[measured] WO2 (monoclinic): unit cell = a = 5.58 Å
[measured] AgNCO (cyanate, monoclinic, 298 K): unit cell = a = 5.47 Å, b = 6.37 Å, c = 3.42 Å
[measured] MgS (Fm-3m, rock-salt (NaCl type)): unit cell = a = 5.22 Å
[measured] Mg2B2O5 (triclinic): unit cell = a = 6.19 Å, b = 9.22 Å, c = 3.12 Å
[measured] La (P63/mmc, α-La): unit cell = a = 3.77 Å, c = 12.17 Å
[measured] Pb10(CO3)6O(OH)6 (plumbonacrite): unit cell = a = 9.08 Å, c = 24.96 Å
[measured] Pb3(SeO3)Cl4(H2O) (orlandiite, triclinic): unit cell = a = 8.15 Å
[measured] MnMoO4 (MnMoO4 II (high-pressure, monoclinic), quenched to ambient conditions): unit cell = c = 4.96 Å